Measured properties

- TbCo3FeB (2c site, relative to alpha-Fe, for Fe, 85 K): isomer shift (experimental) -0.018 mm/s
- FeCl2(H2O)2 (relative to Fe metal, for Fe, 298 K): isomer shift (experimental) 1.03 mm/s
- Fe0.918C0.082 (martensite, against alpha-Fe; Fe with second-neighbour C, virgin martensite, for Fe, 80 K): isomer shift (experimental) 0.148 mm/s
- FeCl3(H2O)6 (against metallic iron, for Fe, 78 K): isomer shift (experimental) 0.53 mm/s
- GaSbO4 (relative to SnO2 source, for Sb, 78 K): isomer shift (experimental) 0 mm/s
- SrFeO3 (perovskite, relative to alpha-Fe, for Fe, 300 K): isomer shift (experimental) 0.07 mm/s
- H3Fe(CN)6 (relative to iron metal, for Fe, 300 K): isomer shift (experimental) -0.177 mm/s
- EuSO4 (powder, vs EuF3, for Eu, 298 K): isomer shift (experimental) -13.82 mm/s